Laboratory data

Task: give the experimental result for Tl(UO2)B5O8(OH)F.
Answer: unit cell a = 6.416 Å, b = 6.466 Å, c = 7.136 Å

Task: give the experimental result for CaAl2Si6O16(H2O)4 (yugawaralite, 13 K).
Answer: unit cell a = 6.7 Å, b = 13.972 Å, c = 10.039 Å

Q: What unit cell has been measured for Mg(BH4)2(NH3)6 (orthorhombic)?
A: a = 9 Å, b = 12.4 Å, c = 10.78 Å.

Q: What unit cell has been measured for Bi2.2Sr2Ca0.8Cu2O8 (orthorhombic, unspecified oxygen excess delta)?
A: a = 5.414 Å, b = 5.418 Å, c = 30.89 Å.

Q: What unit cell has been measured for BaMgGe (P4/nmm, anti-PbFCl type)?
A: a = 4.64 Å, c = 7.92 Å.

Task: give the experimental result for Na2SO4(H2O)10 (mirabilite, monoclinic).
Answer: unit cell a = 11.51 Å, b = 10.38 Å, c = 12.83 Å

Task: give the experimental result for KHCO3 (monoclinic).
Answer: unit cell a = 15.1 Å, c = 3.68 Å

Q: What unit cell has been measured for Ca(NH3)6I2 (J1_1 type)?
A: a = 11.26 Å.

Q: What unit cell has been measured for ScB2 (P6/mmm, AlB2 type)?
A: a = 3.146 Å, c = 3.517 Å.

Task: give the experimental result for SmCuGe (P6/mmm, AlB2 type).
Answer: unit cell a = 4.255 Å, c = 3.847 Å

Q: What unit cell has been measured for TbAl3(BO3)4 (monoclinic C2/c)?
A: a = 7.22 Å, b = 9.312 Å, c = 11.072 Å.

Task: give the experimental result for Li3BN2 (β, monoclinic).
Answer: unit cell a = 5.15 Å, b = 7.082 Å, c = 6.791 Å

Q: What unit cell has been measured for FeSb2 (marcasite type)?
A: a = 3.195 Å, b = 5.84 Å, c = 6.53 Å.

Q: What unit cell has been measured for Fe2Zr (Fd-3m, C15)?
A: a = 7.07 Å.

Q: What unit cell has been measured for LaNi5 (after hydrogenation-dehydrogenation cycling)?
A: a = 5.01 Å.

Task: give the experimental result for WN (δ, hexagonal).
Answer: unit cell a = 2.893 Å, c = 2.826 Å

Q: What unit cell has been measured for Li2CaPrF8 (scheelite-type)?
A: a = 5.196 Å.

Task: give the experimental result for Ba1.8Mo6Se6 (hexagonal).
Answer: unit cell a = 9.05 Å

Task: give the experimental result for Al2O3 (sapphire).
Answer: unit cell c = 13 Å

Task: give the experimental result for RbCl (Fm-3m, NaCl structure, 300 K).
Answer: unit cell a = 6.581 Å

Task: give the experimental result for CrN (Fm-3m, rock salt).
Answer: unit cell a = 4.15 Å

Task: give the experimental result for Re2B5 (P63/mmc, W2B5 type).
Answer: unit cell a = 2.97 Å, c = 13.8 Å

Q: What unit cell has been measured for W3P (tetragonal)?
A: a = 9.858 Å, c = 4.8 Å.

Task: give the experimental result for TlSc3B (Pm-3m, antiperovskite).
Answer: unit cell a = 4.52 Å

Q: What unit cell has been measured for Cu2ZrAl (Pm-3m, CsCl type)?
A: a = 3.106 Å.

Q: What unit cell has been measured for MgRh1.25Fe0.75O4 (Fd-3m, polycrystal, spinel)?
A: a = 8.446 Å.

Q: What unit cell has been measured for (NH4)3Cr3(NCS)12(NH3)6(H2O)2 (Im-3m)?
A: a = 13.25 Å.

Task: give the experimental result for TiAl (P4/mmm, γ, CuAu type, face-centred tetragonal cell).
Answer: unit cell a = 3.99 Å

Q: What unit cell has been measured for ZrV2O7 (Pa-3, ceramic, cubic, 423 K)?
A: a = 8.815 Å.

Q: What unit cell has been measured for NaLaSr3(PO4)3F (P-3, belovite-(La))?
A: a = 9.647 Å, c = 7.17 Å.

Q: What unit cell has been measured for YB4 (tetragonal MB4 type)?
A: a = 7.111 Å, c = 4.017 Å.

Task: give the experimental result for ZnAl2Te4 (defect chalcopyrite (uncertain), 298 K).
Answer: unit cell c = 12.05 Å